Laboratory data

## Ti (α, hcp)
Measured results
Poisson's ratio: 0.36

## Al2O3 (ceramic, sintered, density 3.8 g/cm3)
Measured results
Poisson's ratio: 0.25

## NiF2 (P42/mnm, rutile, Hill average from single-crystal elastic constants, 300 K)
Measured results
Poisson's ratio: 0.33

## Lu2O3 (293 K)
Measured results
Poisson's ratio: 0.29

## SiC (ceramic, dense sintered, 1% open porosity)
Measured results
Poisson's ratio: 0.16

## WC (hexagonal)
Measured results
Poisson's ratio: 0.18

## YBa2Cu3O6.2
Measured results
Poisson's ratio: 0.19

## SiC (ceramic, highly dense)
Measured results
Poisson's ratio: 0.16